Measured properties

- MnBi (hexagonal, 298 K): magnetic anisotropy constant (measured) 0.9 MJ/m³
- Co0.036Mg0.75Mn0.53Fe1.71O3.996 (Fd-3m, spinel, K1, 198 K): magnetic anisotropy constant (measured) 0.0042 MJ/m³
- Fe0.2Co0.15Ni0.65 (K1, 293 K): magnetic anisotropy constant (measured) 0.0009 MJ/m³
- Y3Fe5O12 (K1, doped with 0.58 wt% Ru, no Zn, 295 K): magnetic anisotropy constant (measured) 0.0011 MJ/m³
- Fe3O4 (inverse spinel): magnetic anisotropy constant (measured) -0.011 MJ/m³
- Ni52.1Mn27.3Ga20.6 (non-modulated tetragonal martensite): magnetic anisotropy constant (measured) -0.203 MJ/m³
- Bi0.2Ca2.8Fe3.5V1.4Sc0.1O12 (garnet, 293 K): magnetic anisotropy constant (measured) -0.000105 MJ/m³
- Lu2Fe14B (4.2 K): magnetic anisotropy constant (measured) 1.3 MJ/m³
- SrFe12O19 (K1): magnetic anisotropy constant (measured) 0.3 MJ/m³
- Fe0.260Co0.246Ni0.494 (K1; composition converted from mass %, 671 K): magnetic anisotropy constant (measured) -0.0003 MJ/m³
- Y2.35Eu0.65Ga1.15Fe3.85O12 (film, uniaxial Ku of [111] epitaxial film, not cubic K1; nominal composition): magnetic anisotropy constant (measured) 0.00064 MJ/m³
- Ni0.737Mn0.263 (K1, 77 K): magnetic anisotropy constant (measured) 0.005 MJ/m³
- FeO(OH) (Pnma, α (goethite)): magnetic anisotropy constant (measured) 0.06 MJ/m³
- Fe2.32Ti0.68O4 (290 K): magnetic anisotropy constant (measured) 0.0018 MJ/m³
- MnFe2O4: magnetic anisotropy constant (measured) -0.0022 MJ/m³
- Fe0.3Ni0.7 (fcc, K1; nominal composition, 423 K): magnetic anisotropy constant (measured) 0.00024 MJ/m³
- BaFe12O19 (M-type hexaferrite, uniaxial K1, 298 K): magnetic anisotropy constant (measured) 0.33 MJ/m³
- NiMnSb (F-43m, C1_b half-Heusler): magnetic anisotropy constant (measured) 0.013 MJ/m³
- YCo5: magnetic anisotropy constant (measured) 6.5 MJ/m³
- MnBi (K1): magnetic anisotropy constant (measured) 1.16 MJ/m³
- BaCo2Fe16O27 (hexagonal, 298 K): magnetic anisotropy constant (measured) -0.186 MJ/m³
- Ni0.7Co0.004Fe2.2O4 (77 K): magnetic anisotropy constant (measured) -0.0196 MJ/m³
- YCo5 (P6/mmm, CaCu5 type, 298 K): magnetic anisotropy constant (measured) 5.2 MJ/m³
- Fe0.2Ni0.8 (fcc, 80% Ni, atomic or weight percent not stated; not quenched, ten times smaller after quenching, 300 K): magnetic anisotropy constant (measured) -0.002 MJ/m³
- Fe3Al (disordered bcc, K1, quenched, disordered, 298 K): magnetic anisotropy constant (measured) 0.004 MJ/m³
- La0.2Lu1.6Sm0.6Ca0.6Ge0.6Fe4.4O12 (Ia-3d, film, garnet, uniaxial growth-induced Ku, (111) epitaxial film, along [111]): magnetic anisotropy constant (measured) 0.00706 MJ/m³
- MnBi (P63/mmc, NiAs type, K1, easy axis c, 293 K): magnetic anisotropy constant (measured) 0.89 MJ/m³
- Ni50.6Mn28.0Ga21.5 (martensite): magnetic anisotropy constant (measured) 0.145 MJ/m³
- Gd (uniaxial Ku1, 298 K): magnetic anisotropy constant (measured) 0.013 MJ/m³
- Fe0.1Ni0.9 (fcc, K1; nominal composition, 423 K): magnetic anisotropy constant (measured) -0.00032 MJ/m³
- CrO2 (powder, acicular recording particles): magnetic anisotropy constant (measured) 0.025 MJ/m³
- Y3Fe5O12 (298 K): magnetic anisotropy constant (measured) -0.0004 MJ/m³